According to lab measurements, MoSi2 (I4/mmm, tetragonal, sample density 6.041 g/cm3, about 97% dense) has a shear modulus of 166.5 GPa.

According to lab measurements, Rb (Im-3m, bcc, annealed, 298 K) has a shear modulus of 0.91 GPa.

In the laboratory, Ti (polycrystal, commercially pure 99.5 wt% Ti, annealed, 298 K) shows a shear modulus of 39 GPa.

According to lab measurements, Mg2SiO4 (Pnma, olivine, Hill average from single-crystal elastic constants, 298 K) has a shear modulus of 81.08 GPa.

In the laboratory, Zn (P63/mmc, hcp) shows a shear modulus of 43 GPa.

According to lab measurements, CaMg(CO3)2 (dolomite, Voigt-Reuss-Hill average, 298 K) has a shear modulus of 45.7 GPa.

In the laboratory, Mg2SiO4 (olivine, 300 K) shows a shear modulus of 81.3 GPa.

In the laboratory, PbSe shows a shear modulus of 25.4 GPa.

According to lab measurements, Mo has a shear modulus of 123 GPa.

According to lab measurements, Si3N4 (β) has a shear modulus of 122 GPa.

According to lab measurements, Cu (120 K) has a shear modulus of 50.9 GPa.

According to lab measurements, Ca5In2Sb6 has a shear modulus of 21.9 GPa.

According to lab measurements, Cu (polycrystal, fcc) has a shear modulus of 47.7 GPa.

According to lab measurements, Ag (Voigt average of single-crystal constants) has a shear modulus of 33.8 GPa.

In the laboratory, Rh (Fm-3m, fcc) shows a shear modulus of 153 GPa.

In the laboratory, Cu (rounded engineering value) shows a shear modulus of 45 GPa.

According to lab measurements, Th (Fm-3m, fcc) has a shear modulus of 27.9 GPa.

In the laboratory, Au (wire, 78 K) shows a shear modulus of 27.4 GPa.

According to lab measurements, Ag (annealed) has a shear modulus of 25.9 GPa.

In the laboratory, MgO (isotropic average from single-crystal moduli, 600 K) shows a shear modulus of 124.4 GPa.

According to lab measurements, Al (polycrystal, 293 K) has a shear modulus of 25.5 GPa.

According to lab measurements, Si2N2O (ceramic, 99.6% dense) has a shear modulus of 100 GPa.

According to lab measurements, Pd (average of experimental values, 298 K) has a shear modulus of 46.85 GPa.

According to lab measurements, Pu (293 K) has a shear modulus of 41.8 GPa.